Experimental results

formula	bulk modulus (experimental) [GPa]
Fe2SiO4 (Fd-3m, spinel, linear P-V fit)	196
MnF2	86